[experimental] PbZr0.52Ti0.48O3 (powder, monoclinic, 10 K): unit cell = a = 5.715 Å, c = 4.138 Å
[experimental] CeO2 (Fm-3m, fluorite): unit cell = a = 5.411 Å
[experimental] U (powder, β, tetragonal, 993 K): unit cell = a = 10.759 Å, c = 5.656 Å
[experimental] BaS2O6(H2O)2 (monoclinic): unit cell = a = 10.67 Å, b = 6.64 Å, c = 10.49 Å
[experimental] ThC0.80 (Fm-3m, NaCl type): unit cell = a = 5.305 Å
[experimental] Sr1.9La0.05Eu0.05Si4.95Al0.05N8 (powder): unit cell = a = 5.711 Å, b = 6.8 Å, c = 9.338 Å
[experimental] NH4N3 (solid): unit cell = a = 8.642 Å, b = 8.93 Å, c = 3.8 Å
[experimental] NiO (Fm-3m, NaCl type, phase in directionally solidified NiO-Gd2O3 eutectic): unit cell = a = 4.18 Å